Experimental results

Task: give the experimental result for Bi0.47Na0.4512Ag0.0188Ba0.06TiO3 (ceramic, at 1 kHz, 298 K).
Answer: static permittivity 857

Q: What static permittivity has been measured for P (white, alpha-P4, 293 K)?
A: 4.1.

Q: What static permittivity has been measured for Ta2O5 (low frequency, 298 K)?
A: 28.

Q: What static permittivity has been measured for Ba10Co0.25Ta7.9O30 (ceramic, microwave frequency)?
A: 29.7.

Task: give the experimental result for La3Ta0.5Ga5.3Al0.2O14 (P321, langasite type, along a, 298 K).
Answer: static permittivity 21

Task: give the experimental result for Sr0.6Ca0.4Bi4Ti4O15 (ceramic, Fe2O3 added, 298 K).
Answer: static permittivity 146.8

Q: What static permittivity has been measured for ZnO (component for longitudinal acoustic mode, 300 K)?
A: 8.84.

Q: What static permittivity has been measured for CuCl?
A: 7.5.

Q: What static permittivity has been measured for CaCO3 (calcite, along c)?
A: 7.56.

Q: What static permittivity has been measured for CdS (clamped, along c, 298 K)?
A: 9.53.

Q: What static permittivity has been measured for SnO2 (at 10 kHz to 10 GHz, in the basal plane, 298 K)?
A: 14.

Q: What static permittivity has been measured for BaZnF4 (at 100 MHz, along b, 298 K)?
A: 17.

Task: give the experimental result for Al2SiO4F2 (topaz, colourless, along b).
Answer: static permittivity 6.54

Task: give the experimental result for Al2O3 (ceramic, at 1 MHz, package material).
Answer: static permittivity 8.8

Task: give the experimental result for SiO2 (quartz, clamped (constant strain), along a, 2 K).
Answer: static permittivity 4.5

Task: give the experimental result for CuBr (F-43m, sphalerite).
Answer: static permittivity 9.9

Q: What static permittivity has been measured for CaSO4(H2O)2 (gypsum, at 75 cm wavelength, along principal axis I in the ac plane, 102.5 deg from c)?
A: 9.92.

Q: What static permittivity has been measured for Ba4SrTa4O15 (ceramic, at 5.2 GHz)?
A: 31.1.

Task: give the experimental result for ZnO (P63mc, zincite, microwave or radio frequency, along c).
Answer: static permittivity 11

Task: give the experimental result for Mg2Al4Si5O18 (ceramic, cordierite).
Answer: static permittivity 4.5

Task: give the experimental result for SiO2 (amorphous, fused quartz, microwave).
Answer: static permittivity 3.78

Q: What static permittivity has been measured for CeO2 (film, mixed (111)- and (100)-oriented grains on AlGaN/GaN)?
A: 26.

Q: What static permittivity has been measured for CdS (film, effective value for high-frequency thickness-mode transducer, in the basal plane)?
A: 9.02.

Task: give the experimental result for Pb2WO5 (ceramic, microwave frequency).
Answer: static permittivity 16.4